{"formula": "Cu (best overall fit to heat capacity data, calorimetric)", "source": "experimental", "Debye temperature [K]": 343}
{"formula": "CuGaS2 (I-42d, T to 0 K limit)", "source": "experimental", "Debye temperature [K]": 356}
{"formula": "Sn (from specific heat between half and 1.5 times theta, calorimetric)", "source": "experimental", "Debye temperature [K]": 160}
{"formula": "Ca (from liquid-helium-range heat capacity, calorimetric)", "source": "experimental", "Debye temperature [K]": 230}
{"formula": "Ba8Ag6Ge40 (calorimetric)", "source": "experimental", "Debye temperature [K]": 323}
{"formula": "Al (RRR 4100, resistivity)", "source": "experimental", "Debye temperature [K]": 415}
{"formula": "Pu (Im-3m, powder, ε, diffraction)", "source": "experimental", "Debye temperature [K]": 71}
{"formula": "Ca (Fm-3m, polycrystal, fcc, from zero-point energy of measured phonon spectrum, not from specific heat, 293 K)", "source": "experimental", "Debye temperature [K]": 215}